Laboratory data

In the laboratory, Ca3Fe2O6(H2O)6 (isometric) shows a unit cell of a = 12.74 Å.
In the laboratory, CoSi (P213, B20 (FeSi type)) shows a unit cell of a = 4.438 Å.
In the laboratory, Ni3.3Te2 (monoclinic) shows a unit cell of a = 7.54 Å, b = 3.799 Å, c = 6.089 Å.
In the laboratory, CuDy3SiS7 (hexagonal) shows a unit cell of a = 9.86 Å.
In the laboratory, Cs8Ta6O19 (I4/m, tetragonal) shows a unit cell of a = 9.859 Å, c = 14.033 Å.
In the laboratory, UTl3 (Pm-3m, AuCu3 type, given as U-U distance) shows a unit cell of a = 4.67 Å.
In the laboratory, SiO2 (low quartz) shows a unit cell of a = 4.903 Å, c = 5.394 Å.
In the laboratory, PaI5 (orthorhombic) shows a unit cell of a = 6.98 Å, c = 21.3 Å.
In the laboratory, AlSb (cubic) shows a unit cell of a = 6.14 Å.
According to lab measurements, InFeCuO4 (R-3m, (1,1)-type) has a unit cell of c = 24.84 Å.
According to lab measurements, HLaTiO4 (P4/nmm) has a unit cell of a = 3.72 Å, c = 12.291 Å.
According to lab measurements, SmS (Fm-3m, cubic) has a unit cell of a = 5.97 Å.